formula, source, hole mass [m_e]
"InAs (density-of-states, from thermoelectric power, assumed scattering mechanism, 500 to 800 K)", measured, 0.33
"InSb (F-43m, zincblende, 298 K)", measured, 0.43
"InAs (mean over directions, heavy holes)", measured, 0.41
"Ge (density-of-states, 300 K)", measured, 0.31
"GaAs (average over warped surface, light holes)", measured, 0.07
"PbTe (L valleys, longitudinal, 298 K)", measured, 0.27
GaAs (300 K), measured, 0.45
GaP (density-of-states), measured, 0.6
"CdS (P63mc, wurtzite, 300 K)", measured, 0.6
"GaSb (along [100], heavy holes)", measured, 0.26
"In0.53Ga0.47As (F-43m, zinc blende, heavy hole, along [110])", measured, 0.56
"Ge (Fd-3m, diamond, split-off, 300 K)", measured, 0.1